Bandgap
- AgInS2 (chalcopyrite): 1.9 eV
- In4S5: 0.9 eV
- indium monoselenide (InSe): 1.25 eV
- La3In: 0 eV
- KInSn2S6: 2.17 eV
- Zn2In2S5: 2.62 eV